Reported measurements

compound, source, superconducting temperature [K]
"U (Im-3m, γ)", measured, 1.8